Experimental results

composition, source, density [g/cm³]
"Mg3Cr2(SiO4)3 (Ia-3d, knorringite (garnet))", experimental, 3.85
AlCl3 (298 K), experimental, 2.48
Pd3Pb2 (plumbopalladinite), experimental, 12.36
"Mg2SiO4 (Pnma, forsterite (olivine), 298 K)", experimental, 3.221
Na2SiO3(H2O)5, experimental, 1.749
CrCl3(H2O)6 (298 K), experimental, 1.835
BaCO3 (given as specific gravity), experimental, 4.275
"HgEuSnS4 (orthorhombic, calculated from X-ray cell)", experimental, 5.599
Al (800 K), experimental, 2.587
"BaCdGeS4 (orthorhombic, directly measured, not X-ray)", experimental, 3.96
Cu (about 100% Cu), experimental, 8.89
"MoCl2O2 (monoclinic, 290 K)", experimental, 3.31
"VN (Fm-3m, NaCl type)", experimental, 6.1
"Ge2SbTe4 (amorphous, film)", experimental, 5.9
NiSi, experimental, 5.86
LiNi0.8Co0.2O2, experimental, 4.85
ScAlO3 (perovskite), experimental, 4.28
"NiSi2 (Fm-3m, cubic, calculated from X-ray lattice constants)", experimental, 4.8
ThGeSe (from X-ray cell), experimental, 8.91
"As (gray, listed as specific gravity)", experimental, 5.73
"Pu (gamma, face-centered orthorhombic, calculated from unit cell, 508 K)", experimental, 17.14
"VSi2 (P6222, CrSi2 type, X-ray density)", experimental, 4.71
"N4S4F4 (tetragonal, 293 K)", experimental, 2.326
La2O2S (hexagonal), experimental, 5.81
"CaFe4O7 (R-3c, hexagonal R-3c, stabilised by up to 2 mol% Me2O3 or MeO2)", experimental, 4.6
"Nd2O3 (Ia-3, C, phase obtained by shock compression)", experimental, 6.29
"KZnBr3(H2O)2 (P212121, β, directly measured density)", experimental, 3
WC (listed as bulk density), experimental, 15.7
"Ca2Al2.67Fe0.33Si3O13H (epidote, natural crystal, 11 mol% Fe end-member)", experimental, 3.367
"Al3(UO2)4(PO4)4(OH)5(H2O)5 (triangulite, triclinic)", experimental, 3.7
"CaTiO3 (perovskite, specific gravity)", experimental, 4.1
"Pb6As2O7Cl4 (heliophyllite, measured specific gravity)", experimental, 6.89